Values from experiment

- LiNbO3 (R3c, near-stoichiometric composition, along a, 300 K): linear thermal expansion coefficient (lab-measured) 14.1 10⁻⁶/K